Laboratory data

[measured] CaMgSi2O6 (diopside, 298 K): heat capacity = 167 J/(mol K)
[measured] Ta (bcc): heat capacity = 25 J/(mol K)
[measured] Ta2O5 (298.15 K): heat capacity = 136 J/(mol K)
[measured] LiF (298.15 K): heat capacity = 45 J/(mol K)